Measured properties

NiPS3 by measurement -> magnetic order antiferromagnetic
Ba2FeWO6 (B-site ordered perovskite) by measurement -> magnetic order antiferromagnetic